Laboratory data

formula	unit cell (measured)
PbO2 (α-PbO2)	a = 4.95 Å, b = 5.95 Å, c = 5.5 Å
YBa2Cu3O6.93 (ceramic, annealed 800 C in N2, then reoxygenated)	a = 3.82 Å, b = 3.89 Å, c = 11.69 Å
NaAlSiO4 (high carnegieite, cubic)	a = 7.32 Å
Gd2(MoO4)3 (monoclinic, 298 K)	a = 7.58 Å, b = 11.44 Å, c = 11.42 Å
MgSb2O6 (P42/mnm, bystromite, natural mineral)	a = 4.68 Å, c = 9.21 Å
Na4P4O12(H2O)4 (form I, triclinic)	a = 6.65 Å, b = 9.58 Å, c = 6.32 Å
Zn3(PO4)2 (β)	a = 9.39 Å, b = 9.17 Å, c = 8.69 Å
PbMo6S7 (rhombohedral Chevrel phase)	a = 9.17 Å, c = 11.43 Å
Cr3Ga (Pm-3n, A15)	a = 4.65 Å
NbN	c = 5.59 Å
CaZnSi2O6 (petedunnite, 298 K)	a = 9.82 Å, b = 9 Å, c = 5.27 Å
Ce0.33Th0.67S (Fm-3m, NaCl type)	a = 5.71 Å